Reported measurements

Mg3Si4O10(OH)2 (talc, 2M1 mica) was studied experimentally, and its monoclinic angle β equals 99.5 °.
As measured, CsGaBP2O8(OH) (monoclinic) is found to have a monoclinic angle β of 103.06 °.
As measured, K6Sn4Se11(H2O)8 (monoclinic) is found to have a monoclinic angle β of 113.8 °.
Pb5Bi6Se14 (monoclinic) was studied experimentally, and its monoclinic angle β equals 97.537 °.
As measured, Y0.92Er0.08BO3 (vaterite-type, low-temperature, 11B-enriched) is found to have a monoclinic angle β of 112.9 °.
Rb2Pt(CN)4Br2 was studied experimentally, and its monoclinic angle β equals 106.65 °.
(NH4)4PaF8 (monoclinic) was studied experimentally, and its monoclinic angle β equals 117.16 °.
As measured, (NH4)Co(H2O)2Al2(PO4)3 (monoclinic) is found to have a monoclinic angle β of 108.83 °.
As measured, Na3CuSnSe4 (alternative monoclinic cell, separate determination) is found to have a monoclinic angle β of 117.33 °.
CaMg(AsO4)F (tilasite) was studied experimentally, and its monoclinic angle β equals 121.17 °.
Ca(NO3)2(H2O)4 (nitrocalcite) was studied experimentally, and its monoclinic angle β equals 98.4 °.
H2O (ice V, quenched, at atmospheric pressure, 100 K) was studied experimentally, and its monoclinic angle β equals 109.2 °.
As measured, ZrSe3 (Se3Zr type) is found to have a monoclinic angle β of 97.6 °.
As measured, Gd4Si2O7N2 is found to have a monoclinic angle β of 111 °.
Mg5(SiO4)2F2 (chondrodite) was studied experimentally, and its monoclinic angle β equals 109.03 °.
Li2In2SiSe6 (monoclinic) was studied experimentally, and its monoclinic angle β equals 109.7 °.